Cu (Fm-3m, fcc, 298 K) by measurement -> unit cell a = 3.61 Å
K (Im-3m, bcc, 293 K) by measurement -> unit cell a = 5.338 Å
Gd2SiWO8 by measurement -> unit cell a = 4.92 Å, b = 11.28 Å, c = 5.12 Å
HoMn0.5Fe0.5O3 (powder, orthorhombic perovskite) by measurement -> unit cell a = 5.601 Å, b = 7.573 Å, c = 5.276 Å
Ba0.20Sr0.80RuO3 (orthorhombic perovskite) by measurement -> unit cell a = 5.56 Å, b = 5.59 Å, c = 7.88 Å
CaSiO3 (α) by measurement -> unit cell a = 6.82 Å, b = 6.82 Å, c = 19.65 Å
RbMnCl3(H2O)2 (β) by measurement -> unit cell a = 6.65 Å, b = 7.01 Å, c = 9.03 Å
La(NO3)3(H2O)6 (triclinic) by measurement -> unit cell a = 8.924 Å, b = 10.689 Å, c = 6.647 Å